formula & method & unit cell \\
\hline
BaCoO2.23 (powder, cubic) & experiment & a = 4.07 Å \\
ZrSe2 (P-3m1, C6 (CdI2 type), Zr-rich, Zr excess 0.05 to 0.08, 298 K) & experiment & a = 3.76 Å, c = 6.15 Å \\
La (Fm-3m, fcc) & experiment & a = 5.302 Å \\
ErNiIn (P-62m, Fe2P type) & experiment & a = 7.441 Å, c = 3.723 Å \\
Ni1.7Ge (P63/mmc, NiAs type) & experiment & a = 3.919 Å, c = 5.046 Å \\
Ce5Si3 (I4/mcm, Cr5B3 type) & experiment & a = 7.89 Å, c = 13.77 Å \\
Na2K2Cu(MoO4)3 (powder, triclinic) & experiment & a = 7.501 Å, b = 9.341 Å, c = 9.367 Å \\
MnIn0.2Cr1.8S4 (Fd-3m, spinel) & experiment & a = 10.168 Å \\
LiVTiO4 (spinel, superstructure) & experiment & a = 8.35 Å \\
La0.83Ba1.66Cu3O7 (La-123 structure) & experiment & a = 3.917 Å, c = 11.748 Å \\
K2Mo6S6 (P63/m) & experiment & c = 4.407 Å \\
Nd0.6Sr0.4Co0.5Mn0.5O3 (powder, orthorhombic GdFeO3-type perovskite, oxygen content 3-delta) & experiment & a = 5.384 Å, b = 5.429 Å, c = 7.614 Å \\